Measured properties

- Al2SiO5 (kyanite, along c, 422 K): thermal conductivity (measured) 12.8 W/(m K)